Reported measurements

As measured, Li2SiO3 (orthorhombic, 298.15 K) is found to have a formation enthalpy of -1649.5 kJ/mol. MgCO3 (298 K) was studied experimentally, and its formation enthalpy equals -1113.7 kJ/mol. DyCl3 (298 K) was studied experimentally, and its formation enthalpy equals -1000 kJ/mol. KCN (P213, cubic, 298 K) was studied experimentally, and its formation enthalpy equals -112.5 kJ/mol. As2O3 (cubic (arsenolite), 298 K) was studied experimentally, and its formation enthalpy equals -656.9 kJ/mol. TlI was studied experimentally, and its formation enthalpy equals -123.5 kJ/mol. TiNi (Pm-3m, B2) was studied experimentally, and its formation enthalpy equals -67 kJ/mol. As measured, Pb0.7In0.3 (solid solution from solid In and solid Pb, 315 K) is found to have a formation enthalpy of 1.04 kJ/mol. Ba3N2 (298 K) was studied experimentally, and its formation enthalpy equals -364 kJ/mol. As measured, SmF3 (298 K) is found to have a formation enthalpy of -1695 kJ/mol. Ag6.72Pb0.16Ge0.84S5.20 (saturated solid solution based on the compound, extrapolated from 240-290 C, 298 K) was studied experimentally, and its formation enthalpy equals -273.5 kJ/mol. MnTe (298 K) was studied experimentally, and its formation enthalpy equals -108.7 kJ/mol. CoCO3 (298 K) was studied experimentally, and its formation enthalpy equals -713 kJ/mol. As measured, Mn5N2 (298 K) is found to have a formation enthalpy of -241.7 kJ/mol. As measured, H0.97VO2.17 (298 K) is found to have a formation enthalpy of -788.33 kJ/mol. Nb2C (cph metal sublattice, 298 K) was studied experimentally, and its formation enthalpy equals -195 kJ/mol. ZnTe was studied experimentally, and its formation enthalpy equals -117.6 kJ/mol. As measured, V0.33H0.67 is found to have a formation enthalpy of -18 kJ/mol. As measured, AlF3 (298 K) is found to have a formation enthalpy of -1510 kJ/mol. As measured, P (red, relative to white phosphorus, 298 K) is found to have a formation enthalpy of -17.3 kJ/mol. As measured, Ga2O3 (298 K) is found to have a formation enthalpy of -1100 kJ/mol. As measured, Li2SO4 (monoclinic, 298 K) is found to have a formation enthalpy of -1437.2 kJ/mol. Sr(ClO4)2 (298 K) was studied experimentally, and its formation enthalpy equals -762.79 kJ/mol. As measured, MoSi2 (tetragonal, 298 K) is found to have a formation enthalpy of -131.8 kJ/mol.